MnSi (along [110], 6.5 K) | lab-measured | longitudinal speed of sound 7.49 km/s
RbF (Fm-3m, polycrystal, rock salt) | lab-measured | longitudinal speed of sound 3.42 km/s
Si (cubic) | lab-measured | longitudinal speed of sound 9 km/s
CdS (hexagonal, along c, 293 K) | lab-measured | longitudinal speed of sound 4.414 km/s